Measured properties

Experiments find that U0.8Pu0.2O2 (solidus temperature) has a melting point of 2730 °C.

Experiments find that N3P3Cl5Br has a melting point of 122.5 °C.

Experiment gives Ga (approximate) a melting point of 29 °C.

Experiment gives Bi12SiO20 (I23) a melting point of 895 °C.

Experiments find that AlCl3 (C2/m, monoclinic, D0_15 type, under 1625 mmHg pressure) has a melting point of 192 °C.

Experiments find that Na2Ca3Si6O16 (incongruent) has a melting point of 1047 °C.

Experiments find that PbB4O7 has a melting point of 768 °C.

Experiment gives Mg (close-packed hexagonal) a melting point of 650 °C.

Experiment gives TiN a melting point of 2945 °C.

Experiments find that TiC (Fm-3m, δ, B1 type, congruent) has a melting point of 3150 °C.

Experiments find that H2O2 (solid) has a melting point of -0.7 °C.

Experiment gives Pt0.7976Ir0.2024 a melting point of 1815 °C.